Measured properties

composition, source, Young's modulus [GPa]
"Si (Fd-3m, diamond, in the (111) plane, 298 K)", experimental, 169
TiO2 (ceramic), experimental, 290
"SiC (ceramic, sintered, 1754 K)", experimental, 372
"TiB2 (ceramic, extrapolated to zero porosity)", experimental, 569
Ti (298 K), experimental, 118
"Ni (polycrystal, at constant magnetic flux density)", experimental, 210
"Ni (film, nanocrystalline coating on Al foam, mean of four positions, line at 45 or 60 deg to interface)", experimental, 219.6
Mo (bcc), experimental, 343
"W (fibre or wire, along its axis)", experimental, 400
"Ni (film, evaporated, 1 um film on Si, nanoindentation, 298 K)", experimental, 205
"Al (polycrystal, random grain orientation)", experimental, 68.9
"HfO2 (ceramic, monoclinic, 298 K)", experimental, 246
"C (amorphous, film, diamond-like carbon, sputtered at room temperature, 300 W, on Al)", experimental, 120
"TiC (Fm-3m, NaCl type, density 4.85 g/cm3, 298 K)", experimental, 439.3
"Ag0.809In0.142Cd0.049 (fcc, dynamic modulus, 298 K)", experimental, 79.4
"Mo (polycrystal, stress relieved)", experimental, 324
Te, experimental, 42
"Si3N4 (amorphous, film, layer in SiO2/Si3N4/SiO2 trilayer, annealed at 900 C in O2, 298 K)", experimental, 251.15
SiC (873 K), experimental, 383
Fe78Si10B12 (amorphous), experimental, 126
"Al (99.6% pure, annealed, 773 K)", experimental, 49.03
"Ta (polycrystal, technically pure, vacuum-arc melted, 293 K)", experimental, 175
Fe2B (tetragonal), experimental, 294.2
"NbN (film, mixed fcc and hcp NbN phases, 298 K)", experimental, 326
"SiC (ceramic, α, slip cast sintered, secant modulus, not corrected for porosity, 1773 K)", experimental, 377
"SiC (polycrystal, sublimed, coarse-grained, under 0.1% porosity, 298 K)", experimental, 471
"Si3N4 (ceramic, β, 100% β phase, ceramic with sintering aid)", experimental, 312
"Li0.12Na0.88TaO3 (Pnma, ceramic, orthorhombic perovskite, rapidly quenched, textured)", experimental, 186.9
ZrC (ceramic), experimental, 355
"Ru (hcp, 298 K)", experimental, 494
"SiC (ceramic, α, sintered, density 3.10 g/cm3)", experimental, 410
"Pt (polycrystal, cast rod)", experimental, 167.5